{"formula": "Ca3Si2O7 (rankinite, incongruent, to Ca2SiO4 and liquid)", "source": "measured", "melting point [°C]": 1460}
{"formula": "LiPO3", "source": "measured", "melting point [°C]": 675}